Values from experiment

Researchers measured MnB (powder, B 1s, C 1s reference at 284 eV, for B) and found that its core-level binding energy is 187.7 eV. When Pr2O3 (5s, for Pr) is measured, the core-level binding energy is 38 eV. When Dy2O3 (3d5/2, for Dy) is measured, the core-level binding energy is 1298.6 eV. Researchers measured Ga (3p3/2, for Ga) and found that its core-level binding energy is 103.5 eV. Researchers measured Ga2O3 (1s, referenced to adventitious C 1s at 284.9 eV, for O) and found that its core-level binding energy is 530.9 eV. When TiN (film, 1s, C 1s reference 284.6 eV, for N) is measured, the core-level binding energy is 396.7 eV. Researchers measured FeS (film, 2p1/2, component in mixed corrosion film on steel, for S) and found that its core-level binding energy is 163.02 eV. Researchers measured Si (2s, for Si) and found that its core-level binding energy is 151 eV. When In (M3 (3p3/2), for In) is measured, the core-level binding energy is 664 eV. When Pr (3p3/2, for Pr) is measured, the core-level binding energy is 1242 eV. Researchers measured Cr2O3 (film, 2p3/2, passive film on stainless steel, for Cr) and found that its core-level binding energy is 576 eV. Researchers measured Rh2O3 (3d5/2, for Rh) and found that its core-level binding energy is 308.5 eV. Researchers measured NiWO4 (4f7/2, for W) and found that its core-level binding energy is 36 eV. Researchers measured Cu2ZnSnS4 (film, 2p3/2, SILAR film, for Zn) and found that its core-level binding energy is 1022.1 eV. Researchers measured Li2SO4 (S 2p, for S) and found that its core-level binding energy is 169.4 eV. Researchers measured Mg0.23Zn0.77O (P63mc, film, wurtzite, 1s, for O) and found that its core-level binding energy is 530 eV. Researchers measured Fe (3p, for Fe) and found that its core-level binding energy is 53 eV. When FeO (film, 2p3/2, approximate, surface oxide on iron and steel, for Fe) is measured, the core-level binding energy is 709.6 eV. Researchers measured LaCoO3 (powder, perovskite, Co 2p, before hydrogen reduction, for Co, 573 K) and found that its core-level binding energy is 780.6 eV. When NaCl (2p3/2, for Cl) is measured, the core-level binding energy is 199.3 eV. Researchers measured HgF2 (Hg 5d, second signal, ionization energy corrected for charging, for Hg) and found that its core-level binding energy is 15.7 eV. Researchers measured Na2SO3 (2p, for S) and found that its core-level binding energy is 166.6 eV. When In (3p3/2, for In) is measured, the core-level binding energy is 665.2 eV. When NaI (1s, for Na) is measured, the core-level binding energy is 1070.3 eV. Researchers measured CsBr (5p, relative to vacuum, charging corrected, for Cs) and found that its core-level binding energy is 15 eV. When TiP (P63/mmc, TiAs type, 2p3/2, for P) is measured, the core-level binding energy is 128.5 eV. When Ba0.9La0.1MnO3 (powder, 2H hexagonal perovskite, Mn 2p3/2, Mn(IV) component; minor secondary phases present, for Mn) is measured, the core-level binding energy is 642.3 eV. When CuAu3 (4f7/2, for Au) is measured, the core-level binding energy is 83.4 eV. Researchers measured WO3 (1s, referenced to C 1s at 285.0 eV, for O) and found that its core-level binding energy is 530.8 eV. When CoOOH (Co 2p3/2, for Co) is measured, the core-level binding energy is 779.7 eV. When Sn3O4 (powder, triclinic, 1s, lattice oxygen component, C 1s at 284.8 eV, for O) is measured, the core-level binding energy is 530.28 eV. When K (2s, relative to Fermi level, for K) is measured, the core-level binding energy is 378.6 eV.